Experiment gives Ca3Si6O15(H2O)7 (nekoite, triclinic, angles 111.77, 103.50, 86.53 deg) a unit cell of a = 7.588 Å, b = 9.793 Å, c = 7.339 Å.

Experiment gives CuSm3SnS7 (hexagonal) a unit cell of a = 9.89 Å.